| composition | bulk modulus [GPa], measured |
|---|---|
| Cr2O3 (R-3c, corundum) | 224 |
| Al2O3 (R-3c, corundum, isothermal, 800 K) | 238 |